Values from experiment

| compound | magnetic order, lab-measured |
|---|---|
| Fe0.53Ni0.47 (fcc) | ferromagnetic |
| UGe2 (Cmmm, ZrGa2 type) | ferromagnetic |
| MgCr2O4 (Fd-3m, normal spinel, 4.2 K) | antiferromagnetic |
| Fe75P15C10 (amorphous) | ferromagnetic |
| PuF3 | antiferromagnetic |
| Ce2Rh3Ge5 | antiferromagnetic |
| Tb2RhSi3 | antiferromagnetic |
| Ni3Mn (Pm-3m, Cu3Au type, ordered) | ferromagnetic |
| Na2IrO3 (zigzag order) | antiferromagnetic |
| NiO (NaCl structure) | antiferromagnetic |
| HoTiO3 (perovskite, at low temperature; ferromagnetic below Curie temperature) | ferrimagnetic |
| Ho0.9Y0.1Ni2B2C | antiferromagnetic |